Measured properties

formula & method & standard entropy [J/(mol K)] \\
\hline
CaAl2Si2O8 (anorthite, 298 K) & experiment & 202.5 \\
C (graphite, 298 K) & experiment & 5.67 \\